Laboratory data

MoS2 (2D layer, approximate value, in the basal plane) by measurement -> Young's modulus 270 GPa
Al (polycrystal, 293 K) by measurement -> Young's modulus 71 GPa
BeO (fiber) by measurement -> Young's modulus 400 GPa
Si (whisker, along its axis, 293 K) by measurement -> Young's modulus 180 GPa
BaF2 by measurement -> Young's modulus 66 GPa
Cu (polycrystal, recrystallised high-purity copper, 293 K) by measurement -> Young's modulus 133 GPa
Pu (α) by measurement -> Young's modulus 101 GPa
Al2O3 (ceramic, about 5% porosity, sintered) by measurement -> Young's modulus 366 GPa
MgF2 by measurement -> Young's modulus 140 GPa
Ti (293 K) by measurement -> Young's modulus 112 GPa
Si3N4 (ceramic, commercial dense grade N400, 293 K) by measurement -> Young's modulus 275 GPa
Ge (along [111], 300 K) by measurement -> Young's modulus 156 GPa